Experimental results

FeBr2 (for Fe, 5 K) was studied experimentally, and its hyperfine field equals 29.6 kOe.

As measured, Y0.5Ho0.5Fe2 (for Fe, 300 K) is found to have a hyperfine field of 200 kOe.

As measured, FeCO3 (Fe2+ site, positive sign, for Fe) is found to have a hyperfine field of 180 kOe.

As measured, Fe3O4 (Fd-3m, magnetite, sextet with 59.8% of area, stoichiometric, for Fe, 298 K) is found to have a hyperfine field of 461 kOe.

As measured, Fe3O4 (Fe2+,3+ B site, natural sample, for Fe, 298 K) is found to have a hyperfine field of 460 kOe.

As measured, Cu2MnSnS4 (for Sn, 1.6 K) is found to have a hyperfine field of 12 kOe.

As measured, Eu0.5Ba0.5 (saturation value, for Eu) is found to have a hyperfine field of 206 kOe.

Fe (polycrystal, for Fe, 298 K) was studied experimentally, and its hyperfine field equals 332.3 kOe.